Q: What refractive index has been measured for FeO(OH) (Pnma, at 589 nm, goethite, greatest principal value)?
A: 2.4.

Q: What refractive index has been measured for KAlSi3O8 (at 589 nm, amazonite, greatest principal value)?
A: 1.5.

Q: What refractive index has been measured for Y3Al5O12 (garnet, Nd-doped laser crystal)?
A: 1.8.

Q: What refractive index has been measured for K2CrO4 (at 589 nm, greatest principal value)?
A: 1.7.

Task: give the experimental result for GaAs (at 500000 nm).
Answer: refractive index 3.6

Q: What refractive index has been measured for AlN (at 589 nm, hexagonal, in the basal plane)?
A: 2.1.

Q: What refractive index has been measured for PbCrO4 (at 589 nm, crocoite, greatest principal value)?
A: 2.7.

Task: give the experimental result for MnO (at 589 nm, 298 K).
Answer: refractive index 2.2